formula	thermal conductivity (lab-measured) [W/(m K)]
Bi (300 K)	7.87
BaAl2Si2O8 (powder, celsian, bulk mineral average, from water-saturated powder)	1.42
CuO (300 K)	17.6
Cr23C6 (zero porosity, 293 K)	18.3
Y2O3 (Ia-3, cubic, 323 K)	9.8
SiO2 (amorphous, fused quartz, 500 K)	1.63
Hg (solid, highest-purity specimen, 80 K)	33
Fe	78.2
C (film, diamond, microcrystalline CVD film, 298 K)	551
NdP5O14 (monoclinic I, along a)	2.1
MgO (ceramic, 3-7% porosity, 1273 K)	6.7
Cr (673 K)	77.26
Se (hexagonal, along c, 300 K)	4.5
Si3N4 (ceramic, commercial sintered substrate plate)	90
ZrB2 (ceramic, hot pressed, fully dense, grain size 28.5 um, 1273 K)	82
SiO2 (quartz, along a, 298 K)	6.69
BaCu1.9Ag0.1Te2 (823 K)	0.5
CaCO3 (R-3c, calcite, 273 K)	4.31
Ag	411
Bi (rhombohedral, 373 K)	7.53
Co0.12Ir0.88Sb3 (approximate, total, nearly temperature independent, 500 K)	3
Cr (280 K)	95.7
CaCO3 (calcite, along c, 273 K)	5.4
Ta (373 K)	54.08